formula	melting point (lab-measured) [°C]
Rb4CdCl6 (incongruent)	470
Ti5Si3 (P63/mcm, D8_8 (Mn5Si3 type), congruent maximum, at 27.79 wt% Si within homogeneity range)	2120
Hf0.8Ta0.2 (minimum of liquidus and solidus)	2130
ZnPS3 (monoclinic, incongruent)	656
Fe (δ bcc)	1540
K2CO3	893
Ca2Y5F19	1150
GeH3F	-22
Zr	1850
NbGe2 (congruent)	1670
CdTe	1090
K3ScBr6	697